Experimental results

Experiments find that Cu0.45Ni0.55 (annealed) has a Curie temperature of 133 K.

Experiments find that SmFe6Co4SiC0.5 (I41/amd, polycrystal, BaCd11 type) has a Curie temperature of 560 K.

Experiment gives Fe0.512Ni0.488 a Curie temperature of 753 K.

Experiment gives YEu1.85Yb0.15Al1.2Fe3.8O12 (Ia-3d, film, garnet, LPE film, nominal composition) a Curie temperature of 402 K.